By experiment, one obtains for MgSiO3 (P21/c, at 589 nm, clinoenstatite) a birefringence of 0.009.
Measurements on NaNO3 (calcite type, optically negative) yield a birefringence of 0.25.
Measurements on Na56Si42Al38O169(H2O)24 (at 589 nm) yield a birefringence of 0.022.
By experiment, one obtains for BaTiO3 (tetragonal, negative, n_c - n_a = -0.055, 298 K) a birefringence of 0.055.
By experiment, one obtains for (NH4)2Zn(SO4)2(H2O)6 (at 589 nm, monoclinic Tutton's salt) a birefringence of 0.0106.
Measurements on Ag3SbS3 (at 589 nm, pyrargyrite, uniaxial negative) yield a birefringence of 0.2.
By experiment, one obtains for CaAl4Si2O10(OH)2 (at 589 nm, margarite) a birefringence of 0.012.
By experiment, one obtains for BeAl2O4 (at 589 nm, chrysoberyl, approximate, natural gem) a birefringence of 0.009.
Measurements on TiO2 (P42/mnm, rutile, synthetic) yield a birefringence of 0.28.
By experiment, one obtains for MnCO3 (R-3c, at 589 nm, rhodochrosite) a birefringence of 0.219.
Measurements on Rb2Ni(SO4)2(H2O)6 (at 589 nm, monoclinic Tutton's salt) yield a birefringence of 0.0157.
By experiment, one obtains for KAlSi3O8 (orthoclase, natural gem) a birefringence of 0.005.
Measurements on PbSO4 (at 589 nm, anglesite, gamma minus alpha) yield a birefringence of 0.017.
Measurements on SiO2 (at 589 nm, tridymite, gamma minus alpha) yield a birefringence of 0.0025.
By experiment, one obtains for Ca2B14O23(H2O)8 (at 589 nm, ginorite) a birefringence of 0.06.
By experiment, one obtains for Ca2SiO4 (γ) a birefringence of 0.012.